formula, source, bond length [Å]
"BaGe2As2 (P42mc, for Ge-As)", experimental, 2.4
"LaFe0.99Zr0.01O3 (Pnma, powder, orthorhombic perovskite, shortest of three Fe/Zr-O distances, for Fe-O, 298 K)", experimental, 1.9
"Nd (hexagonal, for Nd-Nd)", experimental, 3.6
"ThPd3 (P63/mmc, powder, D0_24 (TiNi3 type), for Th-Pd)", experimental, 2.9
AlPO4 (for Al-O), experimental, 1.7
"U2NiC3 (Pnma, for U-Ni)", experimental, 2.7
"Al4.5Si1.5O9.75 (Pbam, 3/2-mullite, octahedral Al1-O1, 4 bonds, average structure, for Al-O)", experimental, 1.9
K2TiF6 (for Ti-F), experimental, 1.9